Laboratory data

By experiment, one obtains for Be (fibre or wire) a density of 1.8 g/cm³.
Measurements on Rb2SiF6 (293 K) yield a density of 3.3 g/cm³.
Measurements on Mn (P4132, β, 293 K) yield a density of 7.3 g/cm³.
By experiment, one obtains for La2O2SO4 a density of 5.6 g/cm³.
By experiment, one obtains for In0.08Sb0.08Zn0.92S0.92 (F-43m, powder, sphalerite, calculated from lattice parameter, 293 K) a density of 4.6 g/cm³.
Measurements on (NH4)2MoOBr5 (Pnma, X-ray density) yield a density of 3.3 g/cm³.
Measurements on CuFeO2 (delafossite) yield a density of 5.4 g/cm³.
By experiment, one obtains for Nd1.32Pb1.68Ge1.67Se7 (hexagonal, calculated from X-ray cell) a density of 6.3 g/cm³.
Measurements on Ca2Al2Si3O10(OH)2 (prehnite) yield a density of 2.9 g/cm³.
By experiment, one obtains for B10H14 (372 K) a density of 0.92 g/cm³.
By experiment, one obtains for TiB2 (hexagonal) a density of 4.5 g/cm³.
By experiment, one obtains for S (printed as specific gravity of mineral) a density of 2.1 g/cm³.